Laboratory data

NaCl (Na 1s, for Na) by measurement -> core-level binding energy 1071.4 eV
TiO2 (I41/amd, (001) face, anatase, 2p3/2, for Ti) by measurement -> core-level binding energy 459.1 eV
Ti3O5 (2p3/2, for Ti) by measurement -> core-level binding energy 457.6 eV
CuIn(Se0.7S0.3)2 (film, 3d5/2, for In) by measurement -> core-level binding energy 444.5 eV
KI (5s1/2, for I) by measurement -> core-level binding energy 13.5 eV
Ca (2p1/2, for Ca) by measurement -> core-level binding energy 350 eV
KNO3 (2p3/2, for K) by measurement -> core-level binding energy 292.7 eV
CuFeS2 (chalcopyrite, S 2p, unleached mineral surface, C 1s at 284.6 eV, for S) by measurement -> core-level binding energy 162.25 eV
Co2O3 (Co 2p3/2, for Co) by measurement -> core-level binding energy 779.6 eV
CuO (film, 2p1/2, layer on TiO2 nanorods annealed at 400 C, for Cu) by measurement -> core-level binding energy 953.3 eV
Al (2p3/2, for Al) by measurement -> core-level binding energy 73 eV
Li2Si2O5 (polycrystal, Si 2p, glass ceramic crystallized at 1 atm, for Si) by measurement -> core-level binding energy 101.95 eV
Sm2O3 (5p, for Sm) by measurement -> core-level binding energy 22 eV
Tm (4f, 2L17/2 final state, vs Fermi level, for Tm) by measurement -> core-level binding energy 10.1 eV
Cu2ZnSnS4 (2p3/2, for Cu) by measurement -> core-level binding energy 932.3 eV
FeGa2O4 (O 1s, for O) by measurement -> core-level binding energy 531.2 eV